formula & method & formation enthalpy [kJ/mol] \\
\hline
Nd(NO3)3(H2O)4 (tetrahydrate) & experiment & -2482.4 \\
ZnS (sphalerite) & experiment & -204.1 \\
Rb2O3 (298 K) & experiment & -527.5 \\
As2Se3 (298.15 K) & experiment & -81.1 \\
NbO (298 K) & experiment & -420 \\
LaSe (298 K) & experiment & -398.5 \\
MnSe2 (298 K) & experiment & -180.5 \\
Al3Fe (298 K) & experiment & -105 \\
BeO (hexagonal) & experiment & -607 \\
Ce2S3 (298 K) & experiment & -1160 \\
AlCl3 (298 K) & experiment & -696.22 \\
K2CrO4 (orthorhombic, 298 K) & experiment & -1390.3 \\
Cd(OH)2 (precipitated, 298.15 K) & experiment & -560.7 \\
RbBrO3 (298.15 K) & experiment & -367 \\
Ta2Si (298 K) & experiment & -125.5 \\
ZnO (298.15 K) & experiment & -348.28 \\
C (diamond, 298 K) & experiment & 1.86 \\
VF4 (hexagonal) & experiment & -1421 \\
Be2C (298 K) & experiment & -116.97 \\
W2C (298 K) & experiment & -26 \\
CdBr2 (298 K) & experiment & -317.2 \\
BaO (298 K) & experiment & -558.2 \\
K2Cr2O7 (298 K) & experiment & -2045 \\
AgCN (298.16 K) & experiment & 146.2 \\